Measured properties

Task: give the experimental result for CaMnSiO4 (at 589 nm, glaucochroite, minimum over orientations).
Answer: reflectance 6.8 %

Q: What reflectance has been measured for PbFe4O7 (P312, at 650 nm, plumboferrite, higher of two polarisations)?
A: 23 %.

Task: give the experimental result for Cu (film, at 220 nm).
Answer: reflectance 40 %

Q: What reflectance has been measured for Pb2.22Cu0.19Sb1.17Bi0.62S5 (Pnma, at 580 nm, jaskolskiite, R2, higher of two polarisations)?
A: 42 %.

Q: What reflectance has been measured for Pb5Sb4S11 (at 550 nm, boulangerite, in the basal plane)?
A: 42 %.

Q: What reflectance has been measured for Pt (film, at 600 nm, freshly evaporated)?
A: 75 %.

Task: give the experimental result for Cu (at 190.7 nm, 298 K).
Answer: reflectance 33 %

Q: What reflectance has been measured for Ag (at 470 nm, native silver)?
A: 92 %.